LuMo6Se8 is metallic, so its band gap is 0 eV. Eg(molybdenum ditelluride) = 1.0 eV. For MoAl3, the band gap is zero. OsMo has no band gap: it is a metal.